Laboratory data

composition & method & magnetic order \\
\hline
GdCu2 (polycrystal) & experiment & antiferromagnetic \\
Rb2Fe4Se5 (√5×√5 Fe-vacancy superlattice, block-checkerboard, spins along c) & experiment & antiferromagnetic \\
TmNi2B2C (incommensurate spin-density wave) & experiment & antiferromagnetic \\
NdMn2Si2 & experiment & antiferromagnetic \\
HoRh1.2Sn3.9 & experiment & ferromagnetic \\
BiFeO3 (rhombohedrally distorted perovskite, G-type with long-range cycloidal modulation) & experiment & antiferromagnetic \\
NpSb2 (Cmce, LaSb2 type) & experiment & ferromagnetic \\
CoF3 (distorted ReO3 type, G type) & experiment & antiferromagnetic \\
TbMnO3 (film, perovskite, epitaxial (001) film on SrTiO3, ferromagnetic domain walls) & experiment & antiferromagnetic \\
RbEuFe4As4 (P4/mmm, 1144 type, helical, Eu2+ sublattice) & experiment & antiferromagnetic \\
Li0.5Fe1.25Cr1.25O4 & experiment & ferrimagnetic \\
Pr (α) & experiment & antiferromagnetic \\
SrEr2O4 (Pnma, CaFe2O4 type, long-range order of one Er site only) & experiment & antiferromagnetic \\
CrBr3 (2D thin layers) & experiment & ferromagnetic \\
Pr0.87Fe4Sb12 (Im-3, filled skutterudite) & experiment & ferrimagnetic \\
Fe2CrAl (B2 type, disordered) & experiment & ferromagnetic \\
DyVO4 (zircon type, orthorhombic below Jahn-Teller transition) & experiment & antiferromagnetic \\
Cu0.983Mg0.017GeO3 (impurity-induced order on dimerised spin-Peierls background) & experiment & antiferromagnetic \\
UPd2Al3 (coexists with superconductivity) & experiment & antiferromagnetic \\
MnFe0.86Co0.09P0.51Si0.45B0.04 & experiment & ferromagnetic \\
GdBa2Cu3O7 (oxygen content 6+delta) & experiment & antiferromagnetic \\
NiSiF6(H2O)6 & experiment & ferromagnetic \\
Ba0.3Nd0.7CoO3 (polycrystal, pseudocubic perovskite) & experiment & ferromagnetic \\
CoO (Fm-3m, rock salt) & experiment & antiferromagnetic \\
MnTa4S8 (easy axis perpendicular to c) & experiment & ferromagnetic \\
BaFe12O19 (hexagonal ferrite) & experiment & ferrimagnetic \\
Cs2MnCl4 (alpha, orthorhombic) & experiment & antiferromagnetic \\
Ce (dhcp) & experiment & antiferromagnetic \\
K2IrCl6 (face-centered cubic) & experiment & antiferromagnetic \\
MnNb3S6 (P6322) & experiment & ferromagnetic \\
UPt3 (weak, ordered moment below 0.1 muB) & experiment & antiferromagnetic \\
Tm (antiphase domain structure) & experiment & ferrimagnetic \\